Values from experiment

According to lab measurements, BiFeO3 (film, 2p1/2, approximate, for Fe, 298 K) has a core-level binding energy of 724 eV.